Values from experiment

Task: give the experimental result for Li0.60Mn1.97O4 (Fd-3m, spinel, after first charge-discharge cycle, Mn-site vacancies).
Answer: unit cell a = 8.237 Å